Table 8. Band-gap energy of some solids
Material	Eg (eV)
YSi2	0
Y4S3(Si2O7)	3.6